Measured properties

Cd (at 518 nm) | measured | reflectance 72.5 %
Zn (P63/mmc, at 5000 nm, hcp) | measured | reflectance 97.9 %
V (at 579 nm) | measured | reflectance 58 %
Al (film, at 250 nm, evaporated film, 298 K) | measured | reflectance 92 %
Al (film, at 220 nm, freshly evaporated) | measured | reflectance 91.5 %
TlCu5SbS2 (at 400 nm, rohaite, R2, maximum for polarised light) | measured | reflectance 36.2 %
KBr (at 23000 nm, residual-ray band) | measured | reflectance 3.8 %
PdHg (P4/mmm, at 440 nm, potarite) | measured | reflectance 57.5 %
Rh (at 193 nm) | measured | reflectance 50 %
CuS (P63/mmc, at 400 nm, covellite, polarised, R1 of the R1-R2 pair) | measured | reflectance 16.6 %
TlCu7Se4 (at 640 nm, crookesite, R1, natural mineral, polished section) | measured | reflectance 32.3 %
GaP (at 16000 nm, polished surface) | measured | reflectance 22 %
Ag1.18Cu0.82S (at 640 nm, mckinstryite, R1, polished section) | measured | reflectance 23 %
MnS (at 546 nm, alabandite) | measured | reflectance 22.8 %
PbS (Fm-3m, galena, visible light in air) | measured | reflectance 43.1 %
Ag5Te3 (P6/mmm, at 580 nm, stützite, R2, polished section) | measured | reflectance 39.4 %
Ag (film, at 3000 nm, evaporated film) | measured | reflectance 98.9 %
CaMn2O4 (at 589 nm, marokite, minimum of anisotropic reflectance, polished section) | measured | reflectance 16 %
Nb (at 10000 nm, smooth surface, 298 K) | measured | reflectance 98 %
NiAs (at 625 nm, nickeline, unpolarised light, mean of many measurements, polished natural mineral) | measured | reflectance 58.3 %
CuS (P63/mmc, at 656 nm, covellite, along c) | measured | reflectance 21.8 %
As8S9 (P2/c, at 400 nm, alacranite, R1, lower of two polarisations) | measured | reflectance 13 %
Cu (at 1060 nm) | measured | reflectance 97 %
TlFe2S3 (at 580 nm, picotpaulite, R2, higher reflectance of polished section) | measured | reflectance 32.2 %